formula & method & unit cell \\
\hline
Mg3Si2O5(OH)4 (chrysotile) & experiment & a = 5.34 Å, b = 9.25 Å, c = 14.65 Å \\
NH4I (CsCl type, form stable below -18 C) & experiment & a = 4.37 Å \\